Reported measurements

Measurements on TlClO4 (high temperature form) yield a unit cell of a = 7.7 Å.
Measurements on BAs (cubic) yield a unit cell of a = 4.778 Å.
By experiment, one obtains for Cs5(NH2)4N3 (P4/mnc) a unit cell of a = 8.918 Å, c = 8.807 Å.
By experiment, one obtains for Hg3Se2Cl2 (I213, cubic) a unit cell of a = 9.06 Å.
By experiment, one obtains for K2NaFeF6 (Fm-3m, elpasolite) a unit cell of a = 8.323 Å.
Measurements on Mg2SiO4 (olivine (forsterite), 296 K) yield a unit cell of a = 4.753 Å, b = 10.194 Å, c = 5.981 Å.
Measurements on MgAl2(PO4)2(OH)2(H2O)8 (gordonite) yield a unit cell of a = 5.246 Å, b = 10.51 Å, c = 6.97 Å.
By experiment, one obtains for CaTm2S4 (MnY2S4 type) a unit cell of a = 12.72 Å, b = 13.05 Å, c = 3.84 Å.
By experiment, one obtains for InMnO3 (hexagonal) a unit cell of a = 5.891 Å, c = 11.48 Å.
By experiment, one obtains for Gd2Si2O7 (powder, type E (orthorhombic)) a unit cell of a = 13.867 Å, b = 5.053 Å, c = 8.301 Å.
By experiment, one obtains for KMn0.9Co0.1F3 (cubic, 197.1 K) a unit cell of a = 4.178 Å.
By experiment, one obtains for La2NiO4 (I4/mmm, K2MgF4 type) a unit cell of a = 3.855 Å, c = 12.652 Å.
Measurements on Cs8Zn4Sn42 (clathrate type I, 298 K) yield a unit cell of a = 12.125 Å.
By experiment, one obtains for KPb2Br5 (monoclinic) a unit cell of a = 9.256 Å, b = 8.365 Å, c = 13.025 Å.
Measurements on BaUO3 (perovskite, pseudocubic cell) yield a unit cell of a = 4.387 Å.
Measurements on Li4Ti5O12 (Fd-3m, spinel) yield a unit cell of a = 8.352 Å.
Measurements on Ce (hexagonal) yield a unit cell of a = 3.657 Å.
By experiment, one obtains for Sb (hexagonal axes) a unit cell of a = 4.295 Å, c = 11.247 Å.
Measurements on ThOF (Fm-3m, cubic fluorite) yield a unit cell of a = 5.685 Å.
By experiment, one obtains for K10P10O30(H2O)4 a unit cell of a = 15.342 Å, b = 11.846 Å, c = 19.264 Å.
Measurements on Ti0.6Nb0.4C yield a unit cell of a = 4.373 Å.
By experiment, one obtains for HgIn2Se4 (tetragonal) a unit cell of c = 11.78 Å.
Measurements on Sn3Pb6Sb3FeS16 (potosiite, pseudo-hexagonal subcell, triclinic) yield a unit cell of b = 3.734 Å.
Measurements on HgBa2Ca4Cu5O12 (Hg-1245, as-prepared, overdoped, excess oxygen) yield a unit cell of a = 3.848 Å, c = 22.149 Å.